compound	bond length (measured) [Å]
ZrSe3 (P21/m, ZrSe3 type, variant A, intrachain chalcogen pair, for Se-Se)	2.3
Fe (for coordination number 8, for Fe-Fe)	2.5
CaCrO4 (I41/amd, chromatite, zircon type, mean over CrO4 tetrahedron, for Cr-O)	1.6
Pd80Si20 (amorphous, glass, 19.8 at% Si, for Pd-Pd, 298 K)	2.8
CaPdF4 (I4/mcm, KBrF4 type, for Ca-F)	2.4
RbNiCrF6 (pyrochlore-related, for Cr-F)	1.9
K2S2 (approximate, for S-S)	2.1
K7Nb(SO4)6 (R-3, for Nb-O)	2